Reported measurements

composition	heat capacity (measured) [J/(mol K)]
Al (fcc, 273 to 373 K)	24
Cu (mean over temperature range, 288 to 373 K)	25
Mo (bcc, 298 K)	24
PrO2 (298.15 K)	73
FeF2 (298 K)	68
As2Se3 (298 K)	122
SrSO4 (celestine, 291 to 324 K)	104
MgS (298 K)	46
Be	17
Sb2O4 (284.9 K)	114
SiO2 (quartz, 285 to 373 K)	47
Fe (polycrystal, commercial purity)	25